Measured properties

## HfScW2PO12 (orthorhombic, Pnca setting, 298 K)
Experimental results
unit cell: a = 9.397 Å, b = 12.873 Å, c = 9.282 Å

## Ga6Tb (Ga6Pu type)
Experimental results
unit cell: a = 5.924 Å, c = 7.546 Å

## BaZn13 (Fm-3c, D2_3)
Experimental results
unit cell: a = 12.359 Å

## Cu2BaSnSe4 (orthorhombic)
Experimental results
unit cell: b = 11.237 Å

## CoAsS (cobaltite)
Experimental results
unit cell: a = 5.592 Å, b = 5.587 Å, c = 5.567 Å

## Cu(NH3)4(CuI2)2
Experimental results
unit cell: a = 7.386 Å, b = 9.985 Å, c = 6.931 Å

## Zr0.8Ti0.2Co1.6Al0.4 (Fd-3m, C15, nominal alloy composition, C14 and C15 phases coexist)
Experimental results
unit cell: a = 7.012 Å

## Mn4N (298 K)
Experimental results
unit cell: a = 3.857 Å